Experimental results

By experiment, one obtains for Ti0.967Co0.033 (for Ti, 1073 to 1723 K) a diffusion prefactor D0 of 0.0032 cm²/s.
By experiment, one obtains for SiC (P63mc, 6H, for B, 1873 to 2823 K) a diffusion prefactor D0 of 3.2 cm²/s.
By experiment, one obtains for W (Im-3m, bcc, for W, 2042 to 2819 K) a diffusion prefactor D0 of 15 cm²/s.
By experiment, one obtains for Fe (polycrystal, bcc, for Co, 1073 to 1172 K) a diffusion prefactor D0 of 1.8 cm²/s.
Measurements on Pr (polycrystal, β, for Ag, 1073 to 1173 K) yield a diffusion prefactor D0 of 0.032 cm²/s.
By experiment, one obtains for Fe0.703Ni0.297 (polycrystal, for W) a diffusion prefactor D0 of 18 cm²/s.
Measurements on Fe (Fm-3m, austenite, for C, 1000 to 1667 K) yield a diffusion prefactor D0 of 0.17 cm²/s.
By experiment, one obtains for ZnO (deuterium, trap-limited diffusion model, hydrothermal ZnO, for H, 573 to 673 K) a diffusion prefactor D0 of 0.025 cm²/s.
Measurements on Be (chemical diffusion, dilute solute, for Fe, 1073 to 1373 K) yield a diffusion prefactor D0 of 1 cm²/s.
Measurements on InAs (for Te, 873 to 1173 K) yield a diffusion prefactor D0 of 3.34e-05 cm²/s.
Measurements on Si (neutral-vacancy component of diffusivity, for Bi) yield a diffusion prefactor D0 of 1.1 cm²/s.
By experiment, one obtains for Li (polycrystal, for Li, 308 to 451 K) a diffusion prefactor D0 of 0.12 cm²/s.
Measurements on Si (intrinsic, neutral plus positive vacancy terms, for Ga) yield a diffusion prefactor D0 of 13 cm²/s.
By experiment, one obtains for Ag0.72Cd0.28 (for Ag, 773 to 1173 K) a diffusion prefactor D0 of 0.16 cm²/s.
Measurements on K0.94Na0.06AlSi3O8 (orthoclase, for Sr) yield a diffusion prefactor D0 of 1e-07 cm²/s.
By experiment, one obtains for Si (neutral-vacancy term, intrinsic, for Si) a diffusion prefactor D0 of 560 cm²/s.
Measurements on Fe (Im-3m, α, α phase stabilised by 0.5-5% As, for As, 1223 to 1653 K) yield a diffusion prefactor D0 of 4.3 cm²/s.
By experiment, one obtains for Mo0.3Ti0.7 (polycrystal, for U, 1173 to 1673 K) a diffusion prefactor D0 of 33 cm²/s.
By experiment, one obtains for Mo0.8W0.2 (polycrystal, for Mo, 1673 to 2673 K) a diffusion prefactor D0 of 146 cm²/s.
Measurements on InAs (for As) yield a diffusion prefactor D0 of 3e+07 cm²/s.
Measurements on Ti0.967Co0.033 (for Ti) yield a diffusion prefactor D0 of 0.0016 cm²/s.
Measurements on Ti (Im-3m, β (bcc), high-temperature range of non-Arrhenius data, single-process fit, for Mn, 1673 to 1923 K) yield a diffusion prefactor D0 of 0.059 cm²/s.
By experiment, one obtains for Ni0.566Cu0.434 (for Ni, 1258 to 1483 K) a diffusion prefactor D0 of 17 cm²/s.
Measurements on Al2O3 (R-3c, α (sapphire), Mg-doped, for O, 1473 to 1773 K) yield a diffusion prefactor D0 of 11300 cm²/s.
Measurements on Al2O3 (for Na, 1496 to 2023 K) yield a diffusion prefactor D0 of 0.02 cm²/s.
Measurements on Mn0.097Ti0.903 (polycrystal, for Ti, 1133 to 1723 K) yield a diffusion prefactor D0 of 0.019 cm²/s.
By experiment, one obtains for Fe0.482Cr0.518 (for Fe, 1273 to 1473 K) a diffusion prefactor D0 of 17 cm²/s.
By experiment, one obtains for Si (dislocation density 5e3 per cm2, for Ag) a diffusion prefactor D0 of 1.5 cm²/s.
Measurements on Fe (Im-3m, polycrystal, α, for Mn, 1073 to 1173 K) yield a diffusion prefactor D0 of 0.35 cm²/s.
By experiment, one obtains for Al (polycrystal, for Zn, 714 to 894 K) a diffusion prefactor D0 of 0.16 cm²/s.
By experiment, one obtains for Nb (for Ni, 1433 to 2168 K) a diffusion prefactor D0 of 0.077 cm²/s.
By experiment, one obtains for Ni (first term of two-exponential fit, for Ni, 815 to 1670 K) a diffusion prefactor D0 of 0.92 cm²/s.